- Ti (P6/mmm, ω): pressure derivative of the bulk modulus (experimental) 3.8
- NaCl (Fm-3m, B1, isothermal, 298 K): pressure derivative of the bulk modulus (experimental) 5.1